Measured properties

PtSe2 (P-3m1, powder, Cd(OH)2 type, along c, 293 to 556 K) was studied experimentally, and its linear thermal expansion coefficient equals 20 10⁻⁶/K.
Be (293 to 773 K) was studied experimentally, and its linear thermal expansion coefficient equals 16 10⁻⁶/K.